Measured properties

| compound | refractive index, measured |
|---|---|
| KH2PO4 (at 2000 nm, absolute index, in the basal plane, 298 K) | 1.5 |
| Zn (at 630 nm) | 2.4 |
| CaCl2(H2O)6 (at 589 nm, antarcticite, along c) | 1.5 |
| Pt(NH3)2(NO2)2 (at 589 nm, monoclinic, cis isomer, greatest principal value) | 1.8 |
| KMn10Si12O30(OH)12 (at 589 nm, parsettensite, in the basal plane) | 1.6 |
| ThAl(UO2)7(PO4)4O2(OH)5(H2O)15 (P-1, at 589 nm, althupite, triclinic, greatest principal value) | 1.7 |
| Cs2Fe(SO4)2(H2O)6 (at 589 nm, middle principal value, 298 K) | 1.5 |
| CaV4O10(H2O)5 (at 589 nm, melanovanadite, greatest principal value) | 2 |
| H2O (at 589 nm, ice I, along c, 270 K) | 1.3 |
| TiO2 (amorphous, film, at 550 nm, reactive ion plated, 499 nm thick, 150 C substrate) | 2.5 |
| Ba2NaNb5O15 (least principal value) | 2.2 |
| Ta2O5 (amorphous, film, at 550 nm, dual ion beam sputtered, as deposited) | 2.1 |
| Bi2Te3 (mean over infrared transmission region) | 9.2 |
| NaHSO4 (at 589 nm, least principal value) | 1.4 |
| PbMoO4 (at 671 nm, wulfenite, in the basal plane) | 2.4 |
| Ca48Mg16Al3(BO3)15(CO3)18(SiO4)12Cl2(OH)6(H2O)3 (at 589 nm, harkerite) | 1.7 |